Laboratory data

- Tl2Ca2Ba2Cu3O10 (film, 2223, zero resistivity, film on MgO also containing 2122 phase): superconducting temperature (measured) 116 K
- Mo0.8Rh0.2: superconducting temperature (measured) 8.2 K